Laboratory data

By experiment, one obtains for C60 (optical absorption edge) an optical gap of 1.7 eV.
By experiment, one obtains for CdS (film, 6 at% Sn-doped, SILAR-grown) an optical gap of 2.51 eV.
Measurements on Ag2In2GeS6 (300 K) yield an optical gap of 1.96 eV.
Measurements on In2S3 (film, direct, Se-doped, Se ratio 0.02, Tauc plot, 298 K) yield an optical gap of 1.75 eV.